Reported measurements

## Cu (approximate, near room temperature, 298 K)
Experimental results
volume thermal expansion coefficient: 51 10⁻⁶/K